Measured properties

compound & method & Young's modulus [GPa] \\
\hline
BeAl2O4 (chrysoberyl, approximate value) & experiment & 470 \\
TiC (ceramic, cubic, approximate) & experiment & 460 \\
Os (hexagonal, 298 K) & experiment & 620 \\
OsB2 & experiment & 410 \\
Ag0.809In0.142Cd0.049 (fcc, dynamic modulus, 298 K) & experiment & 79 \\
Cu (polycrystal, commercial-purity copper C12300, 298 K) & experiment & 117 \\
Ta (300 K) & experiment & 180 \\
SiC (fiber) & experiment & 483 \\
Fe0.938Si0.062 (3.2 wt% Si, along [110], 298 K) & experiment & 216 \\
MoSi2 (ceramic, 95% dense) & experiment & 406 \\
Al (commercial purity (1100)) & experiment & 70 \\
Al2O3 (ceramic, typical substrate value) & experiment & 359 \\
Ti (polycrystal, 298 K) & experiment & 107 \\
W (bcc, along [111]) & experiment & 389 \\
SiC (discontinuous crystalline fibre) & experiment & 500 \\
V (Im-3m, bcc, average modulus) & experiment & 131 \\
SiO2 (amorphous, F-doped, low OH) & experiment & 69 \\
CsCdBr3 (P63/mmc, hexagonal, along c) & experiment & 29 \\
ZrO2 (ceramic, in tension) & experiment & 200 \\
Au (polycrystal, polycrystalline average) & experiment & 80 \\
Bi6Cu2Se3BrO6 (polycrystal) & experiment & 64 \\
Al (commercial purity (2S), 298 K) & experiment & 71 \\
Al (150 K) & experiment & 75 \\
Ni (polycrystal, nanocrystalline electrodeposit, grain size 30 nm, quasi-isotropic) & experiment & 215 \\
Ni74P16B7Al3 (amorphous) & experiment & 86 \\
CdTe (along [001], 300 K) & experiment & 23 \\
C (Fd-3m, diamond, average over directions) & experiment & 1140 \\
Al2O3 (ceramic, 298 K) & experiment & 360 \\
Cu60Zr40 (amorphous, metallic glass) & experiment & 76 \\
SiC (ceramic, sintered, 1273 K) & experiment & 392 \\
Ti (polycrystal, annealed, 99.5% industrial purity, 298 K) & experiment & 113 \\
ZnSe (F-43m, sphalerite) & experiment & 67 \\